Reported measurements

According to lab measurements, Be (P63/mmc, hcp, 293 K) has a thermal conductivity of 210 W/(m K).
In the laboratory, Ag (373 K) shows a thermal conductivity of 414 W/(m K).
According to lab measurements, UO2 (uraninite, cubic, 1273 K) has a thermal conductivity of 3.4 W/(m K).
According to lab measurements, AlN has a thermal conductivity of 209.3 W/(m K).
In the laboratory, KAlSi3O8 (microcline, bulk average, natural mineral, from water-saturated powder) shows a thermal conductivity of 2.47 W/(m K).
In the laboratory, Cu (approximate, near room temperature, 298 K) shows a thermal conductivity of 386 W/(m K).
According to lab measurements, SiC (ceramic, sintered, 293 K) has a thermal conductivity of 62.8 W/(m K).
In the laboratory, W (800 K) shows a thermal conductivity of 122 W/(m K).
In the laboratory, Ca5(PO4)3F (hexagonal) shows a thermal conductivity of 2.4 W/(m K).
In the laboratory, B4C (ceramic, seal grade, density 2408 kg/m3) shows a thermal conductivity of 27.7 W/(m K).
According to lab measurements, Dy2Zr2O7 (Fm-3m, ceramic, fluorite, corrected for 2-5% porosity, 293 K) has a thermal conductivity of 1.46 W/(m K).
According to lab measurements, Bi2Te3 (n-type) has a thermal conductivity of 1.7 W/(m K).
According to lab measurements, SnSe (lattice part, undoped, along b, 300 K) has a thermal conductivity of 2.3 W/(m K).
According to lab measurements, MoSi2 (ceramic, about 93% dense, 1700 K) has a thermal conductivity of 11 W/(m K).
In the laboratory, Ga (298 K) shows a thermal conductivity of 30 W/(m K).
According to lab measurements, Cu0.581Ni0.419 (composition converted from wt%, 293 K) has a thermal conductivity of 22.6 W/(m K).
In the laboratory, ZrO2 (temperature) shows a thermal conductivity of 1.7 W/(m K).
In the laboratory, AgI (β, 300 K) shows a thermal conductivity of 0.4 W/(m K).
In the laboratory, Al2O3 (R-3c, ceramic, α (corundum), ~99% alumina, 293 K) shows a thermal conductivity of 33.1 W/(m K).
According to lab measurements, Cu6Sn5 (296 K) has a thermal conductivity of 34 W/(m K).
In the laboratory, Cu (film, metallisation layer, typical value) shows a thermal conductivity of 350 W/(m K).
In the laboratory, ZrO2 (film, effective, 40 um film on SiO2, includes interface resistance) shows a thermal conductivity of 0.24 W/(m K).
According to lab measurements, W0.802Re0.198 (1173 K) has a thermal conductivity of 75 W/(m K).
In the laboratory, Al2O3 (ceramic, 2073 K) shows a thermal conductivity of 7.1 W/(m K).
In the laboratory, MgO (at theoretical density, 1673 K) shows a thermal conductivity of 6.02 W/(m K).
According to lab measurements, Si0.7Ge0.3 has a thermal conductivity of 10 W/(m K).
In the laboratory, SiC (F-43m, film, β, CVD coating, 473 K) shows a thermal conductivity of 120 W/(m K).
In the laboratory, Bi (along c, 300 K) shows a thermal conductivity of 5.3 W/(m K).
In the laboratory, U0.8Pu0.2N (Fm-3m, NaCl type, 1000 K) shows a thermal conductivity of 15.8 W/(m K).
According to lab measurements, Cr (293 K) has a thermal conductivity of 83.7 W/(m K).
According to lab measurements, CaO (ceramic, corrected to zero porosity, 373 K) has a thermal conductivity of 15.2 W/(m K).
In the laboratory, C (Fd-3m, diamond, type IIb, 300 K) shows a thermal conductivity of 1360 W/(m K).